composition	activation energy of diffusion (experimental) [eV]
Ni (for Ni)	2.88
La0.5Sr0.5MnO3 (for O, 973 to 1173 K)	3.63
Re (hcp, for Re)	5.3
Si (self-diffusion, for Si)	4.73